{"formula": "Na3P3O9(H2O) (Pmcn setting)", "source": "lab-measured", "unit cell": "a = 8.5 Å, b = 13.189 Å, c = 7.558 Å"}
{"formula": "Mn0.84Zn0.16S (P63mc, wurtzite, precipitated from solution, Mn-rich limit composition)", "source": "lab-measured", "unit cell": "a = 3.961 Å, c = 6.41 Å"}
{"formula": "Ni3GaSb (ε, hexagonal)", "source": "lab-measured", "unit cell": "a = 4.013 Å"}
{"formula": "SrFeO3 (Pm-3m, cubic perovskite)", "source": "lab-measured", "unit cell": "a = 3.869 Å"}
{"formula": "NH4Cl0.89Br0.11 (solid)", "source": "lab-measured", "unit cell": "a = 3.883 Å"}
{"formula": "Ag2S (monoclinic)", "source": "lab-measured", "unit cell": "a = 4.23 Å, b = 6.91 Å, c = 7.87 Å"}
{"formula": "NaFeBa2Ce2Ti2(Si4O12)2O2(OH)(H2O) (orthojoaquinite-(Ce))", "source": "lab-measured", "unit cell": "a = 10.48 Å, b = 9.66 Å, c = 22.26 Å"}
{"formula": "YAl3(BO3)4", "source": "lab-measured", "unit cell": "c = 7.243 Å"}
{"formula": "FeAsS (arsenopyrite)", "source": "lab-measured", "unit cell": "a = 6.43 Å, b = 9.53 Å, c = 5.66 Å"}
{"formula": "Co3(VO4)2 (powder, orthorhombic)", "source": "lab-measured", "unit cell": "a = 8.31 Å, b = 11.49 Å, c = 6.03 Å"}
{"formula": "Al8C3N4 (R-3m)", "source": "lab-measured", "unit cell": "a = 3.211 Å, c = 55.08 Å"}
{"formula": "NdCo4B4 (298 K)", "source": "lab-measured", "unit cell": "c = 3.795 Å"}
{"formula": "Rb3Sb (Fm-3m, film, DO3)", "source": "lab-measured", "unit cell": "a = 8.8 Å"}
{"formula": "(NH3)K3C60 (bco)", "source": "lab-measured", "unit cell": "a = 14.971 Å, b = 14.895 Å, c = 13.678 Å"}
{"formula": "MnBi (P63/mmc, film, NiAs type, low-temperature phase)", "source": "lab-measured", "unit cell": "a = 4.288 Å, c = 6.122 Å"}
{"formula": "BaAgP3O9", "source": "lab-measured", "unit cell": "a = 11.05 Å, b = 12.28 Å, c = 5.903 Å"}